Measured properties

By experiment, one obtains for AmF3 (hexagonal) a melting point of 1393 °C.